Measured properties

composition	elastic constant C13 (lab-measured) [GPa]
CaMoO4 (tetragonal)	44.6
CaMoO4 (I41/a, powellite, 298 K)	47
ZnO (P63mc, wurtzite, 298 K)	118
SiO2 (α-quartz)	11.93